Eg(SrS) = 4.1 eV. SrZnGeS₄'s band gap is 3.63 eV. The band gap of SrEr₂S₄ is around 3.54 eV. The band gap of SrCrO₄ is 2.44 eV.